Reported measurements

Mg (polycrystal, 293 to 773 K) by measurement -> linear thermal expansion coefficient 29.9 10⁻⁶/K
ZnSiP2 (I-42d, polycrystal, chalcopyrite, 298 K) by measurement -> linear thermal expansion coefficient 4.4 10⁻⁶/K
Pu (β, monoclinic, sample contained 2% uranium, along principal axis 1, 37 deg from a in the a-c plane, 356 to 525 K) by measurement -> linear thermal expansion coefficient 85 10⁻⁶/K
Co (β (HCP)) by measurement -> linear thermal expansion coefficient 13.4 10⁻⁶/K
TiN by measurement -> linear thermal expansion coefficient 8 10⁻⁶/K
AgCl (chlorargyrite, 298 K) by measurement -> linear thermal expansion coefficient 32.8 10⁻⁶/K
Al2O3 (in the basal plane, 873 K) by measurement -> linear thermal expansion coefficient 7.8 10⁻⁶/K
USi3 (cubic) by measurement -> linear thermal expansion coefficient 16.2 10⁻⁶/K
KY(WO4)2 (along b, 100 K) by measurement -> linear thermal expansion coefficient 1 10⁻⁶/K
NaAl(MoO4)2 (C2/c, ceramic, monoclinic, mean linear, porous ceramic 72.57% dense) by measurement -> linear thermal expansion coefficient 15.09 10⁻⁶/K
Si (rounded, used for cooling from about 350 C to room temperature) by measurement -> linear thermal expansion coefficient 3 10⁻⁶/K
Th (100 K) by measurement -> linear thermal expansion coefficient 9 10⁻⁶/K